Laboratory data

formula & method & refractive index \\
\hline
PbCuAsO4(OH) (at 589 nm, duftite) & experiment & 2.08 \\
SnO2 (at 589 nm, cassiterite, natural crystal, in the basal plane) & experiment & 1.9966 \\